Values from experiment

| formula | heat of fusion [kJ/mol], experimental |
|---|---|
| KSCN | 14.2 |
| Na2Si2O5 | 29 |
| Se (trigonal) | 6.69 |
| TcO3F (derived from vapour pressure measurements) | 22.49 |
| SnO | 27.7 |
| ReF7 | 7.527 |
| Li (β) | 3 |
| LaCl3 (hexagonal) | 54.4 |
| ZnBr2 | 15.65 |
| Ge | 34.7 |
| S (crI) | 1.722 |
| Rb | 2.198 |
| Na3AlF6 (cryolite) | 112.1 |
| NaFeO2 (tetragonal) | 49.2 |
| Au (fcc) | 12.79 |
| Nb | 30 |
| SrF2 | 29.7 |
| Al (Fm-3m, fcc) | 10.79 |
| NpF6 | 17.6 |
| AgCl (cerargyrite) | 13 |
| P4 (III) | 2.628 |
| B2O3 (crystalline) | 23.01 |
| InSe | 34.7 |
| Co(NO3)2(H2O)6 | 37 |
| Rn | 3.25 |
| Fe2SiO4 (orthorhombic) | 92.17 |
| SnCl4 | 9.2 |
| ZnBr2 | 15.6 |
| K | 2.399 |
| NaCN (Fm-3m, B1) | 8.786 |
| Mg | 8.7 |
| B2O3 (enthalpy term of linear free energy of melting) | 24.06 |